Reported measurements

Experiments find that Si (intrinsic doping, inert ambient, for As, 1273 to 1573 K) has an activation energy of diffusion of 4.08 eV.
Experiments find that Ta (α, for H, 273 to 433 K) has an activation energy of diffusion of 0.15 eV.